compound, source, volume thermal expansion coefficient [10⁻⁶/K]
"U (Im-3m, γ, bcc, 1045 to 1173 K)", experimental, 66
"C (graphite, 300 K)", experimental, 25
NaBr (89 to 194 K), experimental, 107
"S (Fddd, alpha orthorhombic, 323 to 351 K)", experimental, 259
LiF (mean over range printed as 0-79 C), experimental, 92
"AlO(OH) (diaspore, 298 K)", experimental, 36
"ZnFe2O4 (Fd-3m, powder, spinel, 298 to 1100 K)", experimental, 28
RbBr (194 to 273 K), experimental, 110
"TiBr4 (range includes transition at -15 C, 253 to 303 K)", experimental, 283
"RbCl (Fm-3m, B1, 196 to 273 K)", experimental, 98
NaCl (298 K), experimental, 110
ZnO, experimental, 14
TlCl (293 to 423 K), experimental, 168
"PbTiO3 (tetragonal, average bulk (volume) coefficient, 298 to 763 K)", experimental, -20
NaBr (298 K), experimental, 119
"Ne (film, solid, relative to volume at 0 K, mean of isotopic samples, 8 K)", experimental, 740
LiCl (mean over a range from 273 K), experimental, 122
"Al2O3 (R-3c, corundum, 293 to 2298 K)", experimental, 23
Ni, experimental, 42
"H2O (ice, 233 K)", experimental, 129
Pb (273 to 373 K), experimental, 84
"Na (Im-3m, bcc, 273 to 353 K)", experimental, 216
RbCdF3, experimental, 40
"FeF2 (P42/mnm, rutile, 298 K)", experimental, 33